As measured, ZrO2 (ceramic) is found to have a thermal conductivity of 2.92 W/(m K). NaCl (rock salt, 273 K) was studied experimentally, and its thermal conductivity equals 6.975 W/(m K).